compound & method & unit cell \\
\hline
UO2 (cubic, oxide formed on uranium at 140 C) & experiment & a = 5.46 Å \\
Ag0.5Pb3Sb0.5Te4 (tetragonal) & experiment & a = 4.538 Å, c = 6.417 Å \\
NaFeAs (P4/nmm, tetragonal, above structural transition at 52 K) & experiment & a = 3.945 Å, c = 6.997 Å \\
Ba(Mg0.33Nb0.67)O3 (hexagonal ordered Ba(Sr0.33Ta0.67)O3 type) & experiment & a = 5.77 Å, c = 7.08 Å \\